Values from experiment

compound, source, core-level binding energy [eV]
"Os (M3 (3p3/2), for Os)", experimental, 2458
"YBa2Cu3O7 (powder, 3d5/2, surface contaminated, for Ba)", experimental, 779.3
"Sm2O3 (3d3/2, for Sm)", experimental, 1108
"LiNi0.5Co0.2Mn0.3O2 (R-3m, powder, α-NaFeO2 type, 2p3/2, for Mn)", experimental, 642.5
"CoAl2O4 (Co 2p3/2, for Co)", experimental, 780.8
"(Al0.50Ga0.50)2O3 (film, Ga 2p3/2, for Ga)", experimental, 1118.1
"TiO2 (I41/amd, film, anatase, Ti 2p3/2, Ti4+, oxygen-deficient film, for Ti)", experimental, 458
"Pb (N5 (4d5/2), for Pb)", experimental, 413